compound & method & formation enthalpy [kcal/mol] \\
\hline
CeO2 (Fm-3m, cerianite) & experiment & -258.8 \\
MnS (precipitated solid, 291 K) & experiment & -47 \\